Laboratory data

As measured, Nb (low-temperature value) is found to have a Debye temperature of 275 K.
As measured, NaF (from elastic constants, elastic) is found to have a Debye temperature of 472 K.
HCl (solid, low-temperature phase, from 0-20 K, calorimetric) was studied experimentally, and its Debye temperature equals 127.6 K.
Rb (calorimetric) was studied experimentally, and its Debye temperature equals 52 K.